composition, source, unit cell
"Co3O4 (Fd-3m, spinel)", experimental, a = 8.085 Å
Nb2O5 (monoclinic), experimental, "a = 28.93 Å, b = 3.827 Å, c = 17.58 Å"
"YCu0.25Al3.75 (I4/mmm, BaAl4 type)", experimental, "a = 4.25 Å, c = 9.89 Å"
"Pb6Bi2Na2(PO4)6F2 (P63/m, apatite)", experimental, "a = 9.69 Å, c = 7.183 Å"
SbTaO4 (stibiotantalite), experimental, "a = 4.92 Å, b = 5.54 Å, c = 11.78 Å"
"CuZr2 (I4/mmm, C11b)", experimental, "a = 3.227 Å, c = 11.206 Å"
"NaScS2 (R-3m, α-NaFeO2 type)", experimental, "a = 3.751 Å, c = 19.744 Å"
Pd2FeCu (tetragonal), experimental, "a = 5.02 Å, c = 4.37 Å"
"Ti2AlNb (O, orthorhombic, approximate stoichiometry)", experimental, a = 5.96 Å
"Bi2Sr2Ca2Cu3O10 (pseudo-tetragonal Bi-2223, approximate, pseudo-tetragonal subcell)", experimental, a = 3.8 Å
Kr (fcc), experimental, a = 5.81 Å
"Th2Se5 (P42/nmc, tetragonal)", experimental, c = 10.712 Å